Reported measurements

Yb2Si2O7 (β) by measurement -> Young's modulus 168 GPa
Ge (derived from single-crystal elastic constants, along [111]) by measurement -> Young's modulus 155.1 GPa
Zn (293 K) by measurement -> Young's modulus 108.4 GPa
AlN (ceramic, 298 K) by measurement -> Young's modulus 339 GPa